Values from experiment

Experiment gives BiMnO3 (distorted perovskite) a Curie temperature of 114 K. Experiments find that HoP has a Curie temperature of 4.8 K. Experiments find that Sr2FeMoO6 (perovskite, Fe/Mo ordered, ferrimagnetic ordering, extrapolated to full Fe/Mo order) has a Curie temperature of 440 K. Experiment gives Co17Yb2 a Curie temperature of 1180 K. Experiments find that La0.67Ca0.33MnO3 has a Curie temperature of 240 K. Experiment gives La0.8Pb0.1Na0.1MnO3 a Curie temperature of 247 K. Experiment gives Ho (P63/mmc, hcp, ferromagnetic screw-type to antiferromagnetic spiral) a Curie temperature of 20 K. Experiment gives EuB6 (upper of two transitions, onset of weak ferromagnetism, approximate) a Curie temperature of 14 K. Experiments find that DyAl2 has a Curie temperature of 55.9 K. Experiments find that Pr0.89Fe4Sb12 (Im-3, filled skutterudite) has a Curie temperature of 4 K. Experiment gives UPt (approximate, compositions near UPt) a Curie temperature of 30 K. Experiments find that Er0.75Tb0.25 (transition from helix to conical structure) has a Curie temperature of 45 K. Experiment gives Mn3ZnC (perovskite) a Curie temperature of 368 K. Experiment gives Co72B16C12 (amorphous) a Curie temperature of 665 K. Experiment gives Pr3Tl a Curie temperature of 12 K. Experiment gives MnP (Pnma, MnP type, ferromagnetic above 47 K, double helix below) a Curie temperature of 291 K.